[measured] La1.85Sr0.15Cu0.98Zn0.02O4 (powder): unit cell = a = 3.788 Å, c = 13.251 Å